Measured properties

composition & method & unit cell \\
\hline
CsSnPS4 (100 K) & experiment & a = 18.048 Å, b = 6.202 Å, c = 6.841 Å \\
Ni(NH3)6Cl2 (K2PtCl6 type) & experiment & a = 10.06 Å \\
InN (P63mc, film, wurtzite, strained film on polyimide) & experiment & c = 5.69 Å \\
CaAs2O6 (P-31m, PbSb2O6 type) & experiment & a = 4.83 Å, c = 5.08 Å \\
Ga6K20Sb12.66 (P63/m) & experiment & a = 17.8 Å, c = 5.438 Å \\
K2AgI3 (Pbnm setting) & experiment & a = 19.52 Å, b = 9.98 Å, c = 4.74 Å \\
Cs3C60 (Pm-3n, A15, mixed-phase sample) & experiment & a = 11.77 Å \\
Pt2Y (Fd-3m) & experiment & a = 7.576 Å \\
La2SnS5 (orthorhombic) & experiment & a = 11.26 Å \\
Na0.396K0.005Mg0.537Ca0.550Fe0.072Cr0.022Ti0.007Mn0.001Al0.433Si1.971O6 (omphacite, hydrous, ~710 ppm water, 298 K) & experiment & a = 9.603 Å, b = 8.774 Å, c = 5.25 Å \\
Co9S8 (Fm-3m, actual composition Co8.85S8) & experiment & a = 9.923 Å \\
GaSb (F-43m, sphalerite, whisker) & experiment & a = 6.08 Å \\
O2 (Pm-3n, γ) & experiment & a = 6.83 Å \\
CuGaSiSe4 (tetragonal) & experiment & a = 5.59 Å \\
Cs (Im-3m, bcc) & experiment & a = 6.076 Å \\
YbMo6S8 (R-3, rhombohedral, hexagonal axes) & experiment & c = 11.35 Å \\